- HgTe: bulk modulus (experimental) 48 GPa
- BN (cubic, nanocrystalline): bulk modulus (experimental) 375 GPa